Reported measurements

Fe (α, 298 K) by measurement -> Young's modulus 215 GPa
(ZrO2)0.97(Y2O3)0.03 (ceramic, tetragonal, co-precipitated starting powder) by measurement -> Young's modulus 179 GPa
Al5SiO9.5 (Pbam, mullite, isotropic average) by measurement -> Young's modulus 225.8 GPa
Be by measurement -> Young's modulus 274 GPa
ThO2 (1363 K) by measurement -> Young's modulus 200 GPa
TiAl (P4/mmm, polycrystal, L1_0 (gamma), single-phase, composition off-stoichiometric, as extruded, 1073 K) by measurement -> Young's modulus 128 GPa
C (Fd-3m, diamond) by measurement -> Young's modulus 1020 GPa
BeO (ceramic, 1073 K) by measurement -> Young's modulus 276 GPa
Al2O3 (whiskers, along whisker axis) by measurement -> Young's modulus 427 GPa
CaO (polycrystal, 273 K) by measurement -> Young's modulus 181 GPa
ZnSe (F-43m, zincblende, on (111) plane, along in (111) plane) by measurement -> Young's modulus 78.6 GPa
Zr (grade 702, commercial purity, 298 K) by measurement -> Young's modulus 99.3 GPa
SiC (ceramic, reaction sintered, 673 K) by measurement -> Young's modulus 379 GPa
Si3N4 (crystalline, 293 K) by measurement -> Young's modulus 380 GPa
Si3N4 (ceramic, 97% dense, 293 K) by measurement -> Young's modulus 290 GPa
Be (P63/mmc, polycrystal, hcp, hot extruded from powder, textured, tested along extrusion direction, 298 K) by measurement -> Young's modulus 288 GPa